Experimental results

compound, source, melting point [°C]
InP, experimental, 1065
PtSi, experimental, 1230
NaCl, experimental, 790
"Be(NO3)2(H2O)4 (congruent, hydrate in water system)", experimental, 61